Reported measurements

ZnSe (F-43m, zincblende) | experimental | pressure slope of the gap 70 meV/GPa
Sb2S3 | experimental | pressure slope of the gap -70 meV/GPa
GaAs (direct gap, n-type, photoconductivity) | experimental | pressure slope of the gap 120 meV/GPa
InP | experimental | pressure slope of the gap 84 meV/GPa
NdVO4 (I41/amd, zircon, direct gap, up to 4.7 GPa, optical absorption, 298 K) | experimental | pressure slope of the gap 11.2 meV/GPa
ZnSe (F-43m, zinc-blende, direct gap, linear coefficient of quadratic fit, optical absorption, 298 K) | experimental | pressure slope of the gap 71.7 meV/GPa
CdS (P63mc, wurtzite, bulk, direct gap) | experimental | pressure slope of the gap 50 meV/GPa
ZnSe (direct gap, linear coefficient of quadratic fit) | experimental | pressure slope of the gap 67 meV/GPa